Values from experiment

- SiO2 (amorphous): Abbe number (lab-measured) 68
- NaCl (infrared Abbe number for 8-12 micron band): Abbe number (lab-measured) 19
- TeO2 (amorphous, e line): Abbe number (lab-measured) 20
- SiO2 (amorphous, Type V, dry synthetic): Abbe number (lab-measured) 68
- CaF2 (infrared Abbe number, 3-5 um band): Abbe number (lab-measured) 22
- SrF2: Abbe number (lab-measured) 92
- Al2O3 (sapphire): Abbe number (lab-measured) 72